Reported measurements

Researchers measured As2S5 (amorphous, 298 K) and found that its formation enthalpy is -35 kcal/mol.

Researchers measured VB (298 K) and found that its formation enthalpy is -33 kcal/mol.

Researchers measured Ni(N3)2(H2O) (298 K) and found that its formation enthalpy is 45 kcal/mol.

Researchers measured Mg2SiO4 (Pnma, olivine, 298 K) and found that its formation enthalpy is -508 kcal/mol.

Researchers measured SnSe (SOL-B, 298 K) and found that its formation enthalpy is -23 kcal/mol.

When TaC0.99 (recalculated with newer Ta2O5 formation heat, 298 K) is measured, the formation enthalpy is -32 kcal/mol.

When CeO2 (Fm-3m, cerianite) is measured, the formation enthalpy is -259 kcal/mol.

Researchers measured TiB2.02 (298 K) and found that its formation enthalpy is -78 kcal/mol.